As measured, Ca12Al14O33 (mayenite, 298 K) is found to have a standard entropy of 1044.7 J/(mol K).
ZnO (hexagonal) was studied experimentally, and its standard entropy equals 44 J/(mol K).
As measured, SiC (cubic, 298 K) is found to have a standard entropy of 16.61 J/(mol K).
Mo3Si (cubic, 298 K) was studied experimentally, and its standard entropy equals 106.3 J/(mol K).